## V (bcc)
Experimental results
Young's modulus: 127.6 GPa

## Ca (sublimed calcium)
Experimental results
Young's modulus: 19.61 GPa

## C (film, diamond, approximate value)
Experimental results
Young's modulus: 1000 GPa

## B (fiber, along fiber axis)
Experimental results
Young's modulus: 380 GPa

## Al (polycrystal, >99.5% pure, annealed, 298 K)
Experimental results
Young's modulus: 69 GPa

## Ti
Experimental results
Young's modulus: 103 GPa

## NaCl (whisker, along its axis)
Experimental results
Young's modulus: 42 GPa

## La (P63/mmc, hcp)
Experimental results
Young's modulus: 34 GPa

## SiC (β (cubic), bulk value)
Experimental results
Young's modulus: 466 GPa

## TiC
Experimental results
Young's modulus: 465 GPa

## BeO (ceramic, hot-pressed)
Experimental results
Young's modulus: 400 GPa

## Si3N4 (ceramic, substrate ceramic, density 3.22 g/cm3)
Experimental results
Young's modulus: 310 GPa

## Gd3Ga5O12 (Ia-3d, garnet)
Experimental results
Young's modulus: 222 GPa

## SiO2
Experimental results
Young's modulus: 95 GPa

## Be (fibre)
Experimental results
Young's modulus: 310 GPa

## Al2O3 (R-3c, polycrystal, corundum, 1273 K)
Experimental results
Young's modulus: 373 GPa